- GdB6 (ceramic, 293 K): thermal conductivity (experimental) 21 W/(m K)
- Ag (Fm-3m, fcc, 293 K): thermal conductivity (experimental) 407 W/(m K)
- Dy (293 K): thermal conductivity (experimental) 10.05 W/(m K)
- AlN (ceramic): thermal conductivity (experimental) 175 W/(m K)